Reported measurements

BaF2 (Fm-3m) | lab-measured | refractive index 1.5
K2Cr2O7 (at 589 nm, α, triclinic, least principal value) | lab-measured | refractive index 1.7
AgGaTe2 (I-42d, chalcopyrite) | lab-measured | refractive index 3.3
CH (amorphous, film, diamondlike carbon, a-C:H, H/C 1.0, single ion beam CH4) | lab-measured | refractive index 2